{"formula": "Ba(Dy0.5Pa0.5)O3 (Fm-3m, (NH4)3FeF6 type ordered perovskite)", "source": "lab-measured", "unit cell": "a = 8.74 Å"}